Values from experiment

Co (K1, with K2 term, 298 K) | experimental | magnetic anisotropy constant 0.398 MJ/m³
Zr2Co11 (rhombohedral) | experimental | magnetic anisotropy constant 1.1 MJ/m³
Co (P63/mmc, hcp, bulk) | experimental | magnetic anisotropy constant 0.4 MJ/m³
Ni0.4Fe0.6 (nominal composition, 298 K) | experimental | magnetic anisotropy constant 0.001 MJ/m³
Fe0.105Co0.397Ni0.498 (K1; composition converted from mass %, 671 K) | experimental | magnetic anisotropy constant -0.0009 MJ/m³
Fe (Im-3m, bcc) | experimental | magnetic anisotropy constant 0.044 MJ/m³
BaFe12O19 (M-type, K1, 293 K) | experimental | magnetic anisotropy constant 0.33 MJ/m³
Li0.5Fe2.5O4 (Fd-3m, spinel, 298 K) | experimental | magnetic anisotropy constant -0.008 MJ/m³